Experimental results

Researchers measured Cs (Im-3m, bcc, 78 K) and found that its elastic constant C12 is 2.09 GPa.
Researchers measured NaCl (rock-salt) and found that its elastic constant C12 is 12.9 GPa.
Researchers measured Au0.5Cu0.5 (Fm-3m, A1, adiabatic, 298 K) and found that its elastic constant C12 is 150.3 GPa.
When CoO (110 K) is measured, the elastic constant C12 is 183 GPa.
When CaMoO4 (tetragonal 4/m) is measured, the elastic constant C12 is 66 GPa.
Researchers measured Zn (77 K) and found that its elastic constant C12 is 36.8 GPa.
Researchers measured MgO (cubic, 298 K) and found that its elastic constant C12 is 95.1 GPa.
When Ca3Al2Si3O12 (grossular garnet, 600 K) is measured, the elastic constant C12 is 91.1 GPa.